According to lab measurements, SiC (P63mc, 4H, in the basal plane, 298 K) has a breakdown field of 2.2 MV/cm.
According to lab measurements, GaAs (300 K) has a breakdown field of 0.3 MV/cm.
According to lab measurements, Al2O3 (ceramic, 99% Al2O3 ceramic, bulk density 3.90 g/cm3) has a breakdown field of 0.15 MV/cm.
According to lab measurements, InP (F-43m, zincblende, 300 K) has a breakdown field of 0.5 MV/cm.